Reported measurements

Bi0.36Pb0.64Sc0.36Ti0.64O3 (ceramic) by measurement -> ferroelectric Curie temperature 450 °C
(BiFeO3)0.71(BaTiO3)0.29 (ceramic, with 1.2% MnO2 added) by measurement -> ferroelectric Curie temperature 506 °C
PbZr0.53Ti0.47O3 (ceramic) by measurement -> ferroelectric Curie temperature 385 °C
Pb3MgNb2O9 by measurement -> ferroelectric Curie temperature -15 °C